Reported measurements

Task: give the experimental result for Pd (fcc, 300 K).
Answer: thermal conductivity 72 W/(m K)

Q: What thermal conductivity has been measured for Ga (orthorhombic, along a, 293 K)?
A: 88 W/(m K).

Q: What thermal conductivity has been measured for Fe (α (bcc), 300 K)?
A: 80 W/(m K).

Task: give the experimental result for RbCl (sample pressed at 8000 atm, 83 K).
Answer: thermal conductivity 2.9 W/(m K)

Task: give the experimental result for W (973 K).
Answer: thermal conductivity 122 W/(m K)

Task: give the experimental result for Cu (673 K).
Answer: thermal conductivity 376 W/(m K)

Q: What thermal conductivity has been measured for Ca2.75Gd0.25Co4O9 (polycrystal, 973 K)?
A: 2.1 W/(m K).

Q: What thermal conductivity has been measured for Al2O3 (R-3c, sapphire, 80 K)?
A: 900 W/(m K).

Task: give the experimental result for Cu (99.999% pure, annealed, 100 K).
Answer: thermal conductivity 450 W/(m K)

Task: give the experimental result for SiO2 (amorphous).
Answer: thermal conductivity 1.3 W/(m K)

Q: What thermal conductivity has been measured for Mg (293 K)?
A: 171 W/(m K).

Task: give the experimental result for BaTiO3 (100 K).
Answer: thermal conductivity 12 W/(m K)

Q: What thermal conductivity has been measured for U?
A: 31 W/(m K).

Q: What thermal conductivity has been measured for Tc (300 K)?
A: 51 W/(m K).

Task: give the experimental result for SiC (sublimed, 3.186 g/cm3, 373 K).
Answer: thermal conductivity 110 W/(m K)

Q: What thermal conductivity has been measured for BaAg2SnSe4 (I222, lattice part, 298 K)?
A: 0.5 W/(m K).

Q: What thermal conductivity has been measured for Al (173 K)?
A: 232 W/(m K).

Task: give the experimental result for SnSe (total, p-type, Na-doped, approximate, 793 K).
Answer: thermal conductivity 0.6 W/(m K)

Task: give the experimental result for ZnSe (F-43m, 1000 K).
Answer: thermal conductivity 5 W/(m K)

Q: What thermal conductivity has been measured for Y3Al5O12 (Ia-3d, garnet)?
A: 13 W/(m K).

Task: give the experimental result for C (Fd-3m, diamond, 100 K).
Answer: thermal conductivity 5450 W/(m K)

Task: give the experimental result for Si (film, mixed 28Si/30Si isotope alloy, annealed multilayer).
Answer: thermal conductivity 51 W/(m K)

Task: give the experimental result for SiC (ceramic, sintered, average of commercial grades).
Answer: thermal conductivity 80 W/(m K)

Task: give the experimental result for Mo (bcc, 773 K).
Answer: thermal conductivity 122 W/(m K)